Experimental results

| composition | unit cell, lab-measured |
|---|---|
| CuHg2S2I (orthorhombic) | a = 12.62 Å, b = 7.22 Å, c = 6.94 Å |
| Cr9Mo21Ni20 (P) | a = 16.98 Å, b = 4.75 Å, c = 9.07 Å |
| Fe0.840Ni0.160 (powder, bcc, 291 K) | a = 2.86 Å |
| LiCo0.2Ni0.4Mn0.4O2 (R-3m, powder, layered, synthesised at 700 C, poorer crystallinity) | a = 2.87 Å, c = 14.21 Å |
| Er5Rh4Ge10 (P4/mbm, Sc5Co4Si10 type) | a = 12.89 Å, c = 4.24 Å |
| Ba3Sn2P4 | a = 7.89 Å, b = 19.28 Å, c = 7.87 Å |
| CaSiO3 (triclinic wollastonite) | a = 7.94 Å, b = 7.32 Å, c = 7.07 Å |
| Na2Ga2SnS6 (α, orthorhombic) | a = 12.77 Å |
| U6Mn (tetragonal) | a = 10.27 Å, c = 5.23 Å |
| H2O (Fd-3m, ice Ic, at atmospheric pressure, 100 K) | a = 6.35 Å |
| UN (face-centred cubic) | a = 4.88 Å |
| Ca3In2As4 (orthorhombic) | a = 16.21 Å, b = 6.59 Å, c = 4.31 Å |
| YBa2Cu3O7 (ceramic, orthorhombic I, oxygen-deficient, O content not stated; before laser irradiation) | c = 11.67 Å |
| Mg2V2O7 (triclinic) | a = 13.77 Å, b = 5.41 Å, c = 4.91 Å |
| KSrBP2O8 (I-42d, 298 K) | a = 7.11 Å, c = 13.88 Å |
| Mg0.23Zn0.77O (P63mc, film, wurtzite) | a = 3.24 Å |